Values from experiment

[experimental] FeTiO3 (powder, ilmenite, relative to alpha-Fe, natural mineral in ore, for Fe, 298 K): isomer shift = 0.97 mm/s